{"formula": "NaCl (intrinsic, OH-doped crystal, for Na)", "source": "lab-measured", "activation energy of ionic conduction [eV]": 1.8}
{"formula": "LiI (intrinsic)", "source": "lab-measured", "activation energy of ionic conduction [eV]": 1.1}